Values from experiment

When Fe0.592Ni0.408 (273 K) is measured, the thermal conductivity is 15.9 W/(m K).